BaSnO3 (relative to BaSnO3 at 295 K, for Sn, 78 K) by measurement -> isomer shift 0.048 mm/s
Pd67Fe13P20 (amorphous, relative to alpha-Fe, for Fe) by measurement -> isomer shift 0.35 mm/s
Fe5C2 (χ, against α-Fe; site with intermediate field, for Fe, 298 K) by measurement -> isomer shift 0.2 mm/s
Yb6Fe23 (relative to TmAl2 source, 170Yb, for Yb) by measurement -> isomer shift -0.31 mm/s
FeC0.0683 (Fm-3m, austenite, vs alpha-Fe at room temperature; Fe with no near C neighbours (ordered-model fit), for Fe) by measurement -> isomer shift -0.1 mm/s
Fe2F5(H2O)2 (Fe3+ site, relative to metallic iron at RT, for Fe, 293 K) by measurement -> isomer shift 0.47 mm/s
Fe6(OH)12SO4(H2O)8 (P-3m1, green rust GR2(SO4), Fe(III) site, relative to alpha-Fe at ambient; about 8 H2O, for Fe, 77 K) by measurement -> isomer shift 0.47 mm/s
NaIO4 (127I, relative to I-, for I) by measurement -> isomer shift 0.69 mm/s